- MgB2 (P6/mmm, film, AlB2 type, approximate, HPCVD film, residual resistivity ratio about 80, 300 K): resistivity (experimental) 8.5 μΩ cm
- W0.752Re0.248 (1273 K): resistivity (experimental) 54.7 μΩ cm
- Fe0.887Si0.113 (Fe-6 wt% Si lamination, 300 K): resistivity (experimental) 76.9 μΩ cm
- CoSi2 (polycrystal, approximate value, 300 K): resistivity (experimental) 14 μΩ cm
- Zn (113 K): resistivity (experimental) 2.2 μΩ cm
- U3Si (293 K): resistivity (experimental) 55 μΩ cm
- Ta (bcc): resistivity (experimental) 13.2 μΩ cm
- Zr (P63/mmc, hcp, 293 K): resistivity (experimental) 42 μΩ cm
- Ru (293 K): resistivity (experimental) 7.62 μΩ cm
- Zn (80 K): resistivity (experimental) 1.15 μΩ cm
- Cr (bulk value): resistivity (experimental) 13 μΩ cm
- Al (ideally pure element, intrinsic part, 200 K): resistivity (experimental) 1.65 μΩ cm
- Fe (α, pure iron, 298 K): resistivity (experimental) 10 μΩ cm
- TiB: resistivity (experimental) 20.1 μΩ cm
- Ag (polycrystal, 500 K): resistivity (experimental) 2.87 μΩ cm
- Zn (conductivity, 293 K): resistivity (experimental) 6.25 μΩ cm